Measured properties

ZnAl2S4 (Fd-3m, spinel) by measurement -> unit cell a = 9.968 Å
SmFe11Ti (I4/mmm, ThMn12 type) by measurement -> unit cell a = 8.56 Å, c = 4.8 Å